Values from experiment

- Zn (400 K): resistivity (measured) 8.37 μΩ cm
- CrO2 (P42/mnm, rutile, in {100} plane): resistivity (measured) 250 μΩ cm
- Ta0.8W0.2 (polycrystal, powder metallurgy, read from smoothed curve): resistivity (measured) 27 μΩ cm
- Zn (293 K): resistivity (measured) 6.17 μΩ cm
- Ga (orthorhombic, solid at melting point, polycrystalline value, 302.9 K): resistivity (measured) 15.4 μΩ cm
- Cu (fcc): resistivity (measured) 1.724 μΩ cm
- K (291 K): resistivity (measured) 6.7 μΩ cm
- Lu (hexagonal, 290 to 300 K): resistivity (measured) 58.2 μΩ cm
- Mg (residual resistivity subtracted, 100 K): resistivity (measured) 0.89 μΩ cm
- Mg (291 K): resistivity (measured) 4.3 μΩ cm
- WSi2 (film, CVD, annealed at ≤1000 C): resistivity (measured) 40 μΩ cm
- TiN (Fm-3m, rock-salt (B1), 293 K): resistivity (measured) 20 μΩ cm
- Mg (polycrystal, 900 K): resistivity (measured) 14.4 μΩ cm
- TiN (film, LPCVD at 750 °C, hot wall reactor): resistivity (measured) 47 μΩ cm
- Ru: resistivity (measured) 7.599 μΩ cm
- V5Al8: resistivity (measured) 254 μΩ cm
- Ta (bcc, 298 K): resistivity (measured) 12.45 μΩ cm
- Ni68Si15B17 (amorphous): resistivity (measured) 152 μΩ cm
- Cu0.0304Au0.9696 (293 K): resistivity (measured) 3.57 μΩ cm
- ThN (Fm-3m, rock salt): resistivity (measured) 20 μΩ cm
- Cu (573 K): resistivity (measured) 3.4 μΩ cm
- Fe0.952Ni0.048 (273 K): resistivity (measured) 18.7 μΩ cm
- Al (commercial purity, 99.50% Al): resistivity (measured) 2.8 μΩ cm
- ZrB2 (1273 K): resistivity (measured) 44 μΩ cm